## MgSiO3 (majorite, isothermal)
Measured results
bulk modulus: 151 GPa

## P (white)
Measured results
bulk modulus: 4.69 GPa

## La0.8Rh4P12 (Im-3, filled skutterudite)
Measured results
bulk modulus: 120 GPa

## LiIO3 (hexagonal, adiabatic, Hill average from single-crystal elastic constants, 293 K)
Measured results
bulk modulus: 33.53 GPa

## La0.83Sr0.17MnO3 (zero field, below 285 K structural transition, 200 K)
Measured results
bulk modulus: 126 GPa

## Mg3Al2Si3O12 (garnet, adiabatic)
Measured results
bulk modulus: 175 GPa

## Ca(N3)2
Measured results
bulk modulus: 31 GPa

## CaO (Fm-3m, NaCl type, mean cation polyhedral modulus, equals crystal's by symmetry)
Measured results
bulk modulus: 110 GPa

## Tl
Measured results
bulk modulus: 35.4 GPa

## CsBr (Pm-3m, CsCl structure, adiabatic, 300 K)
Measured results
bulk modulus: 15.91 GPa

## Ge (from single-crystal elastic constants, 300 K)
Measured results
bulk modulus: 75.4 GPa

## CaF2 (Fm-3m, fluorite, isothermal, from single-crystal elastic constants, 298 K)
Measured results
bulk modulus: 81.4 GPa